Measured properties

Q: What melting point has been measured for Ar (solid, triple point, ITS-90 fixed point)?
A: 83.806 K.

Q: What melting point has been measured for RbI?
A: 911 K.

Task: give the experimental result for YbCl3 (monoclinic).
Answer: melting point 1148 K

Q: What melting point has been measured for Cu2GeSe3 (melting or peritectic decomposition)?
A: 1043 K.

Task: give the experimental result for P4O10 (O'-form, metastable phase).
Answer: melting point 853 K

Q: What melting point has been measured for Au (IPTS-68 scale, freezing point at 1 atm)?
A: 1337.6 K.

Q: What melting point has been measured for Te (A8)?
A: 723 K.

Task: give the experimental result for Cd3Cu (incongruent (peritectic)).
Answer: melting point 670 K